Laboratory data

formula, source, longitudinal speed of sound [km/s]
"Na2Al2Si3O10(H2O)2 (natrolite, isotropic polycrystalline average)", measured, 6.11
"KCoF3 (Pm-3m, perovskite, Hill average of measured single-crystal constants, 298 K)", measured, 5.752
NaF (along [100]), measured, 5.87
NaCl (halite), measured, 4.549
"Mg2TiO4 (Fd-3m, polycrystal, spinel)", measured, 8.48
"TiO2 (P42/mnm, rutile, direction in orthogonal axes, along [101])", measured, 9.667
"Co2TiO4 (Fd-3m, polycrystal, spinel)", measured, 6.97
"Na (Im-3m, bcc, along [001])", measured, 3.07
"B4C (ceramic, hot-pressed, 97% purity, about 99% dense, unstressed, 298 K)", measured, 14.09
"MgFeSiO4 (Pnma, polycrystal, olivine structure, bulk density 3.82 g/cm3)", measured, 7.66
"Nb3Sn (24.5 at.% Sn, along [110], 4.2 K)", measured, 4.654
"H2O (polycrystal, ice, natural ice sheet, field measurement, 241.95 K)", measured, 3.85